[measured] TiB2 (fibre): density = 4.51 g/cm³
[measured] MgAlBO4 (sinhalite, natural gem, 298 K): density = 3.45 g/cm³
[measured] Ca(BO2)2(H2O)6 (tetragonal, 298 K): density = 1.88 g/cm³
[measured] CaSiO3 (parawollastonite, 298 K): density = 2.928 g/cm³
[measured] Pb (film, evaporated layer 0.6-1.6 um thick): density = 11.3 g/cm³
[measured] SiC (α): density = 3.208 g/cm³
[measured] Al6Si2O13 (mullite, theoretical (X-ray) density): density = 3.2 g/cm³
[measured] CuCe3SiS7 (hexagonal, X-ray density from lattice parameters): density = 4.69 g/cm³
[measured] LiF (Fm-3m, rock-salt): density = 2.6 g/cm³
[measured] FeS2 (pyrite): density = 4.98 g/cm³
[measured] CaCO3 (calcite, specific gravity): density = 2.7 g/cm³
[measured] Na2ZrSi3O9(H2O)2 (catapleite): density = 2.658 g/cm³
[measured] Pb (298 K): density = 11 g/cm³
[measured] CeC2: density = 5.47 g/cm³
[measured] Ag0.9Pb18SbTe20 (polycrystal, cubic, calculated from lattice parameter): density = 8.01 g/cm³
[measured] K2B8O13: density = 2.14 g/cm³
[measured] Sr(NO3)2(H2O)4 (monoclinic, listed as specific gravity): density = 2.2 g/cm³
[measured] K (initial density of shock samples): density = 0.86 g/cm³
[measured] MgAl2(PO4)2(OH)2 (P21/c, lazulite): density = 3.09 g/cm³
[measured] Ca12Al14O33 (cubic, anhydrous): density = 2.68 g/cm³
[measured] MnS2 (hauerite): density = 3.5 g/cm³
[measured] PbMoO4 (wulfenite, specific gravity, rounded): density = 6.8 g/cm³
[measured] Sr10(SiO4)3(SO4)3F2 (hexagonal, directly measured): density = 4 g/cm³
[measured] Pb10.6Cu1.8Ag0.2Sb15.3S34.5 (Pnnm, tintinaite): density = 5.48 g/cm³
[measured] AlSi2N3O (cubic, calculated from lattice parameter): density = 3.92 g/cm³
[measured] InP (F-43m, zincblende, 1323 K): density = 4.64 g/cm³
[measured] W (polycrystal, commercial wire): density = 19.3 g/cm³
[measured] SiO2 (α-quartz): density = 2.66 g/cm³
[measured] (Mg0.91Fe0.081)2SiO4 (olivine, 298 K): density = 3.316 g/cm³
[measured] Fe3C (rhombic): density = 7.69 g/cm³
[measured] Cd(H2PO4)2(H2O)2 (triclinic, 288 K): density = 2.74 g/cm³
[measured] Hg (rhombohedral): density = 14.3 g/cm³